{"formula": "SnS (film, orthorhombic, annealed at 573 K, 400 nm thick, thermally evaporated, UV/Visible absorption)", "source": "measured", "optical gap [eV]": 1.6}